Measured properties

composition, source, surface energy [J/m²]
"CaCO3 (calcite, cleavage rhomb face, natural crystal, in liquid nitrogen, 77 K)", lab-measured, 0.23
Ge ((111) face), lab-measured, 1.1